Laboratory data

Experiments find that LiRbCl2 (incongruent) has a melting point of 321 °C.

Experiment gives KNa2 a melting point of 7 °C.